- GaAs0.55P0.45 (at direct-indirect crossover): band gap (experimental) 1.99 eV
- ZnS (hexagonal, 293 K): band gap (experimental) 3.91 eV
- Ga0.51In0.49P (direct, lattice matched to GaAs): band gap (experimental) 1.9 eV
- SnO2 (direct, 300 K): band gap (experimental) 3.6 eV
- HgI2: band gap (experimental) 2.35 eV
- NaF (approximate, exciton absorption not clearly separated, optical absorption): band gap (experimental) 11.5 eV
- CdGeAs2 (I-42d, chalcopyrite, 77 K): band gap (experimental) 0.65 eV
- InP (direct, 300 K): band gap (experimental) 1.27 eV